Laboratory data

AsCl3 by measurement -> melting point -18 °C
HfC (cubic) by measurement -> melting point 3930 °C
Tl2PdCl4 (incongruent) by measurement -> melting point 359 °C
Ba6Dy2Al4O15 by measurement -> melting point 1650 °C
B2O3 (B2O3-I (hexagonal)) by measurement -> melting point 475 °C
Na3PO4(H2O)12 by measurement -> melting point 65 °C
Pt0.947W0.053 (solidus) by measurement -> melting point 1840 °C
Ti by measurement -> melting point 1667 °C
Li7Sn2 by measurement -> melting point 783 °C
Co3V (ordered hexagonal phase only below 1070 C) by measurement -> melting point 1400 °C
TiO by measurement -> melting point 1820 °C
AlCl3 (hexagonal, sublimes at 180 C) by measurement -> melting point 192.6 °C
Al2O3 (ceramic, α (corundum), tabular alumina, 99.5+% pure) by measurement -> melting point 2040 °C
S (beta) by measurement -> melting point 115.21 °C
Zn2SiO4 (willemite, trigonal) by measurement -> melting point 1509 °C
Hg (solid) by measurement -> melting point -39.7 °C
SiBr4 by measurement -> melting point 5 °C
Cr(NO3)3(H2O)9 (monoclinic) by measurement -> melting point 60 °C
ZrCl4 (under elevated pressure) by measurement -> melting point 437 °C
GeH3I by measurement -> melting point -15 °C
MnSb (P63/mmc, hexagonal, NiAs type, incongruent) by measurement -> melting point 872 °C
MoO2Cl2 by measurement -> melting point 176 °C
Ti2P (incongruent) by measurement -> melting point 1920 °C
Si (crystalline) by measurement -> melting point 1420 °C
TlPbI3 by measurement -> melting point 347 °C
BaB6 by measurement -> melting point 2270 °C
Mn11Si19 (incongruent) by measurement -> melting point 1152 °C
VSi2 (approximate) by measurement -> melting point 1654 °C
Na2Mn(SO4)2 (Form II, in air, with slow decomposition) by measurement -> melting point 646 °C
CuPrSe2 (incongruent, peritectic) by measurement -> melting point 1140 °C
SnTe3O8 (cubic, incongruent) by measurement -> melting point 878 °C
Tl2GeTe2 (incongruent) by measurement -> melting point 422 °C